| compound | heat capacity [J/(mol K)], measured |
|---|---|
| Pu (α, 298.15 K) | 32.84 |
| Co (hexagonal, 298 K) | 24.81 |
| ZnSO4 (Pnma, orthorhombic, 298 K) | 99.1 |
| RbCl (298 K) | 52.38 |